Laboratory data

composition, source, density [kg/m³]
Ir (2000 K), measured, 21510
Cu0.8897Al0.1103, measured, 8370
"Ag (cast-hammered, average, 298 K)", measured, 10510
"Al (solid at melting point, 933 K)", measured, 2559